Reported measurements

As measured, ZrSiO4 (I41/amd, at 589 nm, zircon, along c) is found to have a refractive index of 1.991.
As measured, SiC (at 589.5 nm, 6H, along c, 300 K) is found to have a refractive index of 2.689.
As measured, C (at 500 nm, diamond, wavelength approximate) is found to have a refractive index of 2.43.
As measured, NH4H2AsO4 (I-42d, at 486 nm, tetragonal, along c) is found to have a refractive index of 1.5296.
As measured, LiF (at 190 nm) is found to have a refractive index of 1.44.
As measured, KB5O8(H2O)4 (at 765 nm, least principal value) is found to have a refractive index of 1.4171.
Be2BO3(OH) (at 589 nm, hambergite, greatest principal value) was studied experimentally, and its refractive index equals 1.628.
As measured, SiC (average, nominally visible light, 298 K) is found to have a refractive index of 2.68.
As measured, Na2Mg6Si8O22F2 (C2/m, at 589 nm, fluor-magnesio-richterite, middle principal value) is found to have a refractive index of 1.5894.
As measured, PbWO4 (at 510 nm) is found to have a refractive index of 2.2.
BaF2 (at emission maximum, 220 or 300 nm) was studied experimentally, and its refractive index equals 1.5.
As measured, Gd2O3 (at 589 nm, B) is found to have a refractive index of 2.04.
As measured, Si (Fd-3m, at 1300 nm, diamond, 300 K) is found to have a refractive index of 3.508.
As measured, MgCO3(H2O)3 (at 589 nm, nesquehonite, only one index listed) is found to have a refractive index of 1.501.
As measured, LiNbO3 (at 1152 nm, trigonal, in the basal plane) is found to have a refractive index of 2.2278.
As measured, CaSiO3 (at 589 nm, pseudowollastonite (α), in the basal plane) is found to have a refractive index of 1.61.